Reported measurements

formula, source, volume thermal expansion coefficient [10⁻⁶/K]
SbI3 (78 to 194 K), experimental, 150
"Ba2MgWO6 (Fm-3m, cubic perovskite, 298 to 1473 K)", experimental, 36.4